BaHgSnS₄ has a band gap of 2.77 eV. Corrosive sublimate (HgCl₂) has a wider band gap (4.4 eV) than Hg₃Te₂I₂ (1.93 eV). Hg₃Zr is a metallic conductor, and has no band gap.